Na6Mg(SO4)4 (P21/c, vanthoffite) by measurement -> density 2.69 g/cm³
Pb0.5Fe3(SO4)2(OH)6 (plumbojarosite, trigonal, directly measured) by measurement -> density 3.64 g/cm³
Na2UO4 by measurement -> density 5.51 g/cm³
LiNbS4 (amorphous, mechanochemically prepared powder) by measurement -> density 3.24 g/cm³
SrNClO3 (Pnma, X-ray density) by measurement -> density 4 g/cm³
SbI3 (hexagonal, 290 K) by measurement -> density 4.917 g/cm³
SrF2 (4 K) by measurement -> density 4.32 g/cm³
NH4CaGa(OH)6Mo6O18(H2O)10 (powder, orthorhombic) by measurement -> density 3.24 g/cm³
Er (given as specific gravity) by measurement -> density 9.045 g/cm³
Os (hexagonal) by measurement -> density 22.61 g/cm³
SbNbO4 (Pna21, stibiocolumbite, calculated from X-ray cell) by measurement -> density 5.728 g/cm³
Bi2Se2Te (skippenite, calculated from X-ray cell) by measurement -> density 7.94 g/cm³
KCl (sylvite) by measurement -> density 1.984 g/cm³
Ca2NaMn2(VO4)3 (Ia-3d, palenzonaite, garnet type, X-ray density) by measurement -> density 3.78 g/cm³
(PNF2)4 (P21/c, monoclinic, directly measured, not X-ray) by measurement -> density 2.22 g/cm³
MnSeO4 (Pnma, β, ZnSO4 type) by measurement -> density 4.077 g/cm³
Bi12GeO20 (cubic) by measurement -> density 9.2 g/cm³
ZrO2 (P21/c, baddeleyite) by measurement -> density 5.7 g/cm³
Zn4(PO4)2(OH)2(H2O)3 (P21/c, spencerite, measured specific gravity) by measurement -> density 3.14 g/cm³
SrCO3 (Pnma, strontianite) by measurement -> density 3.7 g/cm³
Y3Al5O12 (garnet, green Cr-doped gem crystal) by measurement -> density 4.55 g/cm³
Ce (γ) by measurement -> density 6.769 g/cm³
NiSbS (P213, ullmannite) by measurement -> density 6.7 g/cm³
BeO (P63mc, bromellite) by measurement -> density 3.009 g/cm³
Ag3.91Ba6Sn4.02S16 (cubic) by measurement -> density 4.639 g/cm³
Pr2(SO4)3(H2O)5 (monoclinic, 289 K) by measurement -> density 3.176 g/cm³
ReCl3 (298 K) by measurement -> density 4.81 g/cm³
GdB4 (tetragonal) by measurement -> density 6.47 g/cm³
MnAs (hexagonal) by measurement -> density 6.2 g/cm³
Sb4O5Cl2 by measurement -> density 5 g/cm³
Sn by measurement -> density 7.18 g/cm³
Cs4Pb4(NH3)5 (Pbcm) by measurement -> density 4.606 g/cm³